Experimental results

C (Fd-3m, diamond, Raman mode, degenerate with LO at zone centre, 298 K) by measurement -> zone-centre TO phonon 1332 cm⁻¹
Si (bulk reference value, Raman) by measurement -> zone-centre TO phonon 520 cm⁻¹
Ge (Fd-3m, diamond, 298 K) by measurement -> zone-centre TO phonon 300.7 cm⁻¹
ZnS by measurement -> zone-centre TO phonon 286 cm⁻¹
RbBr (Fm-3m, film, NaCl structure, 298 K) by measurement -> zone-centre TO phonon 87.5 cm⁻¹
InSb (cubic) by measurement -> zone-centre TO phonon 179 cm⁻¹
AlSb (300 K) by measurement -> zone-centre TO phonon 317 cm⁻¹
AgCl by measurement -> zone-centre TO phonon 106 cm⁻¹